In the laboratory, Ba(Ca0.33Ta0.67)O3 (hexagonal ordered Ba(Sr0.33Ta0.67)O3 type) shows a unit cell of a = 5.895 Å, c = 7.284 Å.

In the laboratory, MgO (cubic) shows a unit cell of a = 4.21 Å.

In the laboratory, LiNH2 (I-4, tetragonal) shows a unit cell of a = 5.016 Å, c = 10.22 Å.

According to lab measurements, AgTl3Pb4As11Sb9S36 (écrinsite, triclinic) has a unit cell of a = 8.08 Å, b = 8.533 Å, c = 22.612 Å.

According to lab measurements, Tl2Ba2Ca2Cu3O10 (body-centered tetragonal) has a unit cell of a = 3.85 Å, c = 35.9 Å.

According to lab measurements, Bi1.6Pb0.4Sr2Ca2Cu3O10 (2223, orthorhombic subcell of modulated structure, 298 K) has a unit cell of a = 5.4 Å, b = 5.44 Å.

According to lab measurements, Al2Si4O10(OH)2 (pyrophyllite) has a unit cell of b = 8.97 Å.

In the laboratory, LiZnVO4 (spinel (high-pressure form)) shows a unit cell of a = 8.31 Å.

According to lab measurements, Cu2FeSn3S8 (rhodostannite, tetragonal) has a unit cell of a = 7.29 Å.

According to lab measurements, Cu2CdGeSe4 (I-42m, stannite, 300 K) has a unit cell of a = 5.749 Å, c = 11.056 Å.

According to lab measurements, LuMnO3 (P63cm, powder, hexagonal) has a unit cell of a = 6.032 Å, c = 11.358 Å.

In the laboratory, Ag2Al (powder, 298 K) shows a unit cell of a = 2.878 Å, c = 4.622 Å.

According to lab measurements, Ba2CuO2Cl (R-3m) has a unit cell of a = 4.264 Å, c = 28.57 Å.

According to lab measurements, Ba1.6PBr0.2 (I-43d, anti-Th3P4 type) has a unit cell of a = 9.8 Å.

In the laboratory, MoO3 (P63, hexagonal h-MoO3) shows a unit cell of a = 10.528 Å, c = 14.787 Å.

According to lab measurements, In3Mo15Se19 (hexagonal In3Mo15Se19 type) has a unit cell of a = 9.8 Å, c = 19.43 Å.

According to lab measurements, Cu (fcc) has a unit cell of a = 3.62 Å.

According to lab measurements, Ca(Sc0.5Re0.5)O3 (orthorhombic) has a unit cell of a = 5.49 Å, b = 7.86 Å, c = 5.63 Å.

In the laboratory, Fe3C (cementite) shows a unit cell of a = 5.091 Å, b = 6.745 Å, c = 4.528 Å.

According to lab measurements, Cu2S (hi-digenite (I), cubic, 738 K) has a unit cell of a = 5.725 Å.

In the laboratory, V6Ga5 (P63/mmc, Ti6Sn5 type) shows a unit cell of a = 8.46 Å, c = 5.16 Å.

According to lab measurements, ZnO (undoped) has a unit cell of c = 5.207 Å.

In the laboratory, CoAs2 (deformed marcasite, monoclinic, 299 K) shows a unit cell of a = 5.049 Å, b = 5.872 Å, c = 3.127 Å.

In the laboratory, Mo2B5 (hexagonal) shows a unit cell of a = 3.011 Å, c = 20.93 Å.